Values from experiment

Experiment gives CaTi0.4Mg0.2Nb0.4O3 (ceramic, at microwave frequency) a static permittivity of 47.3.

Experiment gives NaNbO3 (small AC field, antiferroelectric, along a, 298 K) a static permittivity of 76.

Experiments find that Ba2.9775MgTa2O9 (ceramic, at microwave frequencies, Ba-deficient) has a static permittivity of 25.

Experiment gives VO2 (semiconducting (low-temperature), c axis of the rutile cell, along c, 300 K) a static permittivity of 18.3.

Experiment gives SiO2 (quartz, constant stress, rounded value) a static permittivity of 5.

Experiments find that PbS (Fm-3m, NaCl type, 77 K) has a static permittivity of 184.

Experiments find that GaN (300 K) has a static permittivity of 10.

Experiment gives SiO2 (amorphous, at 100 MHz, clear silica glass, 293 K) a static permittivity of 3.81.

Experiments find that BaTiO3 (tetragonal, [111]-poled multidomain, 12 um domains, constant stress, along [111], 298 K) has a static permittivity of 1921.

Experiments find that CaCO3 (aragonite, static, along c) has a static permittivity of 7.13.

Experiment gives Al2O3 (ceramic, at 1 MHz, cofired substrate with SiO2-MgO-CaO additive) a static permittivity of 9.8.

Experiments find that Ca0.5La0.5Zn0.25Ti0.75O3 (ceramic, perovskite solid solution, at microwave frequencies) has a static permittivity of 50.

Experiments find that TiO2 (film, 750 nm gate dielectric film) has a static permittivity of 41.

Experiments find that AlN (ceramic, at 10 GHz) has a static permittivity of 8.

Experiments find that SiO2 (amorphous, film, at 1 MHz, thermal oxide, open-tube steam) has a static permittivity of 3.9.

Experiment gives CdS (P63mc, wurtzite, directional average) a static permittivity of 9.3.

Experiment gives PbNb2O6 (ceramic, orthorhombic K-tungsten bronze, poled, free (constant stress), along poling axis) a static permittivity of 225.

Experiments find that BaCO3 (witherite, in the basal plane) has a static permittivity of 7.5.

Experiment gives SrNb2O6 (ceramic, at microwave frequency) a static permittivity of 20.1.

Experiment gives MgO (cubic) a static permittivity of 10.

Experiment gives BN (amorphous, film, glow discharge deposited, hexagonal-like bonds) a static permittivity of 6.5.

Experiments find that MnWO4 (epsilon33 component, at 5-500 kHz, 298 K) has a static permittivity of 16.5.

Experiment gives Al2O3 (R-3c, sapphire, 1 kHz to 10 GHz, in the basal plane, 573 K) a static permittivity of 9.6.

Experiments find that Mg0.06Hf0.06Al0.88N (film, at 10 kHz, along c) has a static permittivity of 11.6.

Experiments find that BaTiO3 (perovskite, along a) has a static permittivity of 3700.

Experiment gives Tl2CO3 (at 75 cm wavelength (400 MHz)) a static permittivity of 17.

Experiments find that NaCl (at 10 GHz, 358 K) has a static permittivity of 5.97.

Experiments find that Li0.5Nd0.5TiO3 (ceramic, perovskite, at microwave frequency) has a static permittivity of 75.4.

Experiments find that LiGaO2 (mm2, constant strain, along b) has a static permittivity of 6.

Experiments find that SnO2 (P42/mnm, rutile, at 1-5 x 10^8 Hz, along c) has a static permittivity of 9.

Experiment gives Ba4NdTiNb3O15 (at microwave frequency) a static permittivity of 38.2.

Experiment gives Mg2Al4Si5O18 (ceramic, cordierite, typical sintered body) a static permittivity of 5.